Experimental results

Experiments find that SiC (ceramic, sintered, 1273 K) has a Poisson's ratio of 0.157.
Experiments find that Pu (α, 99.88% purity) has a Poisson's ratio of 0.18.